Values from experiment

When Al2O3 (at 632.8 nm, 298 K) is measured, the refractive index is 1.8.

When NaPrSiO4 (at 589 nm, middle principal value) is measured, the refractive index is 1.9.